compound & method & unit cell \\
\hline
BiAsO4 (rooseveltite (α-form, monazite type)) & experiment & a = 6.879 Å, b = 7.159 Å, c = 6.732 Å \\
Co(OH)2 (P-3m1, CdI2 type) & experiment & a = 3.179 Å, c = 4.609 Å \\
Mn3C (orthorhombic) & experiment & a = 5.08 Å, b = 6.772 Å, c = 4.53 Å \\
Mo2C (hexagonal L'3) & experiment & a = 3.002 Å, c = 4.724 Å \\
ZnCr2O4 (Fd-3m, spinel) & experiment & a = 8.313 Å \\
BaZrO3 (Pm-3m, powder, cubic perovskite, doped with 1% Eu) & experiment & a = 4.194 Å \\
LuNi4B (P6/mmm, 298 K) & experiment & a = 4.934 Å, c = 6.918 Å \\
Ni(OH)2 (CdI2 type) & experiment & a = 3.123 Å, c = 4.604 Å \\
Bi4Ti3O12 (B1a1 setting, twinned crystal) & experiment & a = 5.45 Å, b = 5.406 Å, c = 32.832 Å \\
Mg6Al2(OH)16CO3(H2O)4 & experiment & a = 6.13 Å, c = 15.37 Å \\
BaCO3 (witherite, synthetic, Pmcn setting) & experiment & a = 5.314 Å, b = 8.904 Å, c = 6.43 Å \\
Cs3C60 (Fm-3m, powder, fcc, refined composition Cs2.947C60, 298 K) & experiment & a = 14.748 Å \\